Laboratory data

Sn3P4 by measurement -> melting point 562 °C
Eu(NO3)3(H2O)6 by measurement -> melting point 85 °C
Cu by measurement -> melting point 1077 °C
Pt0.899Ir0.101 (10 wt% Ir) by measurement -> melting point 1800 °C
Na2WO4 (rhombic) by measurement -> melting point 698 °C
VN (Fm-3m, NaCl type, approximate) by measurement -> melting point 2050 °C
Al2O3 (R-3c, α, 99.2% Al2O3, fused hollow spheres) by measurement -> melting point 2040 °C
Ca3Al2(SiO4)3 (Ia-3d, grossular garnet) by measurement -> melting point 1180 °C